Q: What unit cell has been measured for HfSe2 (P-3m1, C6)?
A: a = 3.733 Å, c = 6.146 Å.

Q: What unit cell has been measured for Sm3Co11B4 (P6/mmm, Ce3Co11B4 type, 298 K)?
A: c = 9.797 Å.

Task: give the experimental result for Pt3Th7 (P63mc, Fe3Th7 type).
Answer: unit cell a = 10.126 Å, c = 6.346 Å

Q: What unit cell has been measured for ZnPS3 (monoclinic)?
A: a = 5.972 Å.

Task: give the experimental result for Sb2Se3 (orthorhombic).
Answer: unit cell a = 11.633 Å, b = 11.78 Å, c = 3.985 Å

Task: give the experimental result for FeS2 (Pa-3, polycrystal, pyrite, natural mineral in ore).
Answer: unit cell a = 5.4 Å

Task: give the experimental result for PrNiGe (TiNiSi type).
Answer: unit cell a = 7.276 Å, b = 4.343 Å, c = 7.298 Å

Task: give the experimental result for MgSO4(H2O)7 (epsomite, 298 K).
Answer: unit cell a = 11.86 Å, b = 11.99 Å, c = 6.858 Å

Q: What unit cell has been measured for Ba3FeS5 (P-6c2)?
A: a = 9.218 Å, c = 18.042 Å.

Task: give the experimental result for Sb (R-3m, A7).
Answer: unit cell a = 4.301 Å, c = 11.222 Å

Task: give the experimental result for NdFe10.5V1.5N (I4/mmm, ThMn12 type).
Answer: unit cell a = 8.62 Å, c = 4.81 Å

Task: give the experimental result for Co2FeSi (Fm-3m, L2_1).
Answer: unit cell a = 5.658 Å

Q: What unit cell has been measured for SiO2 (P213, cubic)?
A: a = 7.18 Å.

Task: give the experimental result for Pu (α, monoclinic, 293 K).
Answer: unit cell a = 6.182 Å, b = 4.826 Å, c = 10.956 Å

Task: give the experimental result for NaSb (monoclinic).
Answer: unit cell a = 6.8 Å, b = 6.34 Å, c = 12.48 Å

Task: give the experimental result for Ca3Fe2(SiO4)3 (Ia-3d, garnet).
Answer: unit cell a = 12.04 Å